Laboratory data

Measurements on Al (99.5% purity, dense, 293 K) yield a resistivity of 2.9 μΩ cm.

By experiment, one obtains for Fe (electrical conductivity, high-purity, approximate, 300 K) a resistivity of 10 μΩ cm.

Measurements on Nb4AlC3 (273 K) yield a resistivity of 44 μΩ cm.

By experiment, one obtains for TiC (fcc) a resistivity of 68 μΩ cm.